Values from experiment

Task: give the experimental result for Zn (for Zn, along c).
Answer: activation energy of diffusion 92 kJ/mol

Q: What activation energy of diffusion has been measured for In (tetragonal, for In, in the basal plane, 312 to 417 K)?
A: 78 kJ/mol.

Task: give the experimental result for GaAs (for As).
Answer: activation energy of diffusion 309 kJ/mol